compound	electron mobility (measured) [cm²/(V s)]
Nb2O5 (n-type)	0.2
HgI2 (α (red, tetragonal))	100